Values from experiment

| compound | density [g/cm³], lab-measured |
|---|---|
| Ca(NO2)2(H2O)4 | 1.7 |
| NiSe2 (Pnnm, kullerudite, calculated from X-ray cell) | 6.7 |
| Zn2(PO4)(OH) (P-1, tarbuttite, calculated from X-ray cell) | 4.2 |
| MgSO4(Mg(OH)2)5(H2O)3 (whiskers) | 2.3 |
| Y3Ga5O12 (Ia-3d, garnet) | 5.7 |
| Os2Ge3 (Pbcn, orthorhombic, Ru2Si3 type) | 13 |
| Ga(OH)3 (Im-3, söhngeite, measured specific gravity) | 3.8 |
| InPrS3 (Pbam, orthorhombic, directly measured density) | 5 |
| SiO2 (Ibam, fibrous silica, approximate) | 2 |
| KCl (Fm-3m, B1) | 2 |
| Ge0.17Se0.83 (amorphous) | 4.4 |
| C (P63/mmc, graphite, theoretical (X-ray) density) | 2.2 |
| TlSb4.36As0.64S8 (P21/c, parapierrotite) | 5.1 |
| NpF3 (hexagonal) | 9.1 |
| Zn3P2 (300 K) | 4.5 |
| SrHAsO4 | 4 |
| Yb (298 K) | 7 |
| Fe2O3 (hematite, given as specific gravity) | 5 |
| TiCl4 (solid, below melting point) | 2.1 |
| KAlSi2O6 (leucite, 298 K) | 2.5 |
| Sb2S3 (black, 298 K) | 4.6 |
| Al2O3 (ceramic, 99.94% alumina) | 4 |
| Mo5Si3 (I4/mcm, W5Si3 type) | 8.2 |
| Nd2O2SO4 (directly measured, not X-ray density) | 6.1 |
| As4S3 (Pnma, α-dimorphite, X-ray density) | 3.6 |
| KHCO3 (P21/c, kalicinite, synthetic) | 2.2 |
| HgS | 7.7 |
| TiB2 (ceramic, hot pressed) | 4.5 |
| Ba2Ge2Se5 (orthorhombic, calculated from X-ray cell) | 5.1 |
| Mg5(BO3)O(OH)5(H2O)2 (wightmanite) | 2.6 |
| SiO2 (amorphous, film, epitaxial-process deposited oxide) | 2.3 |
| Bi2Mo2O9 (I-4m2, β, tetragonal) | 6.6 |